Values from experiment

Experiment gives K2SO4 a heat of fusion of 8.1 kcal/mol.
Experiments find that Sm (β) has a heat of fusion of 2.06 kcal/mol.
Experiments find that Na2SO4(H2O)10 has a heat of fusion of 16.5 kcal/mol.
Experiments find that Br2 (orthorhombic) has a heat of fusion of 2.52 kcal/mol.
Experiment gives NaCl a heat of fusion of 7.22 kcal/mol.
Experiment gives PbI2 a heat of fusion of 5.18 kcal/mol.
Experiment gives PbO (powder, yellow) a heat of fusion of 6.57 kcal/mol.
Experiment gives NiBr2 a heat of fusion of 13 kcal/mol.